When Tl2Ba2CaCu2O8 (tetragonal) is measured, the superconducting temperature is 105 K.
Researchers measured AsRh (Pnma, B31) and found that its superconducting temperature is 0.58 K.
When Sn (bulk, at one atmosphere) is measured, the superconducting temperature is 3.7 K.
Researchers measured Bi1.8Pb0.2Sr2Ca2Cu3O10 (excess oxygen) and found that its superconducting temperature is 103 K.
Researchers measured Y0.5Eu0.5SrBaCu3O6.94 (polycrystal, orthorhombic perovskite, argon-heated then oxygen-annealed) and found that its superconducting temperature is 82.47 K.
Researchers measured LaSi2 (I41/amd, α-ThSi2 type, approximate) and found that its superconducting temperature is 2.5 K.
Researchers measured YBa2Cu3O7 (film, oxygen content 7-delta, delta not stated; film on LSMO/Ni/Cu) and found that its superconducting temperature is 90.4 K.
When Ta3Pt (Pm-3n, A15, highest reported, composition may deviate from 3:1) is measured, the superconducting temperature is 0.4 K.